Values from experiment

MnTe (hexagonal) by measurement -> density 6.2 g/cm³
ZnBr2 (orthorhombic, 295 K) by measurement -> density 4.22 g/cm³
CoS2 (Pa-3, cattierite, calculated from X-ray cell) by measurement -> density 4.8 g/cm³
Bi2Se3 (R-3m, trigonal) by measurement -> density 7.68 g/cm³
Ce (P63/mmc, double hcp, 298 K) by measurement -> density 6.704 g/cm³
Pt (commercial purity) by measurement -> density 21.4 g/cm³
Ru2Si3 (300 K) by measurement -> density 6.96 g/cm³
Zn (hexagonal, 295 K) by measurement -> density 7.134 g/cm³
Na2Mg3Al2Si8O22(OH)2 (glaucophane) by measurement -> density 3.19 g/cm³
WCl6 (hexagonal) by measurement -> density 3.52 g/cm³
FeCO3 (R-3c, siderite, natural mineral, typical average) by measurement -> density 3.96 g/cm³
S (β (monoclinic, S8 rings)) by measurement -> density 1.94 g/cm³
Fe (printed as specific gravity) by measurement -> density 7.9 g/cm³
CrO2 (P42/mnm, rutile) by measurement -> density 4.83 g/cm³
Na10Zn5Sn5S20(H2O)34 (triclinic, calculated from lattice parameters, 203 K) by measurement -> density 2.197 g/cm³
CaF2 (polycrystal, hot-pressed) by measurement -> density 3.18 g/cm³
Na4CeTiPSi7O22(H2O)5 (laplandite) by measurement -> density 2.83 g/cm³
Ce0.06Zr0.94O2 (P42/nmc, ceramic, tetragonal, sintered, fully dense, grain size about 150 nm) by measurement -> density 6.12 g/cm³
SiC (β) by measurement -> density 3.216 g/cm³
Pb3SO6 (β, monoclinic) by measurement -> density 7.6 g/cm³
Pb5(VO4)3Cl (P63/m, vanadinite) by measurement -> density 7.1 g/cm³
Pb0.596Si0.404O1.404 (amorphous, quenched PbO-SiO2 glass) by measurement -> density 6.717 g/cm³
Ti (hcp, 293 K) by measurement -> density 4.52 g/cm³
B (β) by measurement -> density 2.35 g/cm³
Pd (native mineral) by measurement -> density 11.9 g/cm³
AgCl (chlorargyrite) by measurement -> density 5.5 g/cm³
NbN (hexagonal) by measurement -> density 8.43 g/cm³
PaF4 (monoclinic) by measurement -> density 6.36 g/cm³
CeVO4 (I41/amd, wakefieldite, zircon type, calculated from X-ray cell, natural mineral with small Pb content) by measurement -> density 4.8 g/cm³
Y2SiO5 (Ce-activated, monoclinic) by measurement -> density 4.5 g/cm³
SrNa0.5Re0.5O3 (perovskite, X-ray density) by measurement -> density 5.936 g/cm³
Na3AsS4(H2O)8 by measurement -> density 1.79 g/cm³